[measured] Pr3Si1.25Se7 (hexagonal): unit cell = a = 10.527 Å, c = 6.04 Å
[measured] Ga6Gd (P4/nbm, Ga6Pu type): unit cell = a = 5.946 Å, c = 7.601 Å
[measured] NbSi2 (hexagonal): unit cell = c = 6.592 Å
[measured] Ca2SiO4 (powder, β, stabilised with 0.25% Cr2O3): unit cell = a = 5.514 Å, b = 6.772 Å, c = 9.33 Å
[measured] Na8K3Fe(SO4)6(OH)2(H2O)10 (R-3, ungemachite): unit cell = a = 10.86 Å, c = 24.87 Å
[measured] MgMnF6 (R-3, LiSbF6 type): unit cell = a = 5.01 Å, c = 13.17 Å
[measured] Nb0.7Tc0.3 (Im-3m, bcc): unit cell = a = 3.217 Å
[measured] ZnMnCrO4 (I41/amd, tetragonal hausmannite type): unit cell = a = 8.25 Å
[measured] AmB9O13(OH)4(H2O): unit cell = a = 7.703 Å, b = 16.688 Å, c = 9.872 Å
[measured] Pb3Sb8S15 (fülöppite): unit cell = a = 13.435 Å
[measured] YFe6Co4Si2 (I4/mmm, ThMn12 type): unit cell = a = 8.421 Å, c = 4.73 Å
[measured] NaCeP2Se6 (NaCe[P2Se6] type, monoclinic): unit cell = a = 12.04 Å, b = 7.642 Å, c = 11.7 Å